Measured properties

| compound | heat capacity [J/(mol K)], measured |
|---|---|
| CaO (98.8% pure, 292.7 K) | 42.42 |
| Re (298 K) | 26 |
| U | 27.8 |
| PuS (Fm-3m, NaCl type, 298 K) | 61.21 |
| SiO2 (quartz, 293 K) | 45.3 |
| Zr (298 K) | 27.4 |
| LiCl (solidified from melt, 286 to 370 K) | 50.04 |
| CuSO4(H2O)5 (chalcanthite, 298 K) | 280 |
| CaCO3 (R-3c, calcite, 298 K) | 83.5 |
| Yb2(SO4)3 (298 K) | 275 |
| TaC (Fm-3m, B1, stoichiometric TaC1.00, 300 K) | 36.85 |
| Na (Im-3m, bcc, 298.15 K) | 28.15 |
| GeO2 (hexagonal, 298 K) | 52.13 |
| Ag (technically pure, 298 K) | 25.1 |
| S (given as Cv, 298 K) | 22.6 |
| As2Se3 (P21/c, 298 K) | 121.6 |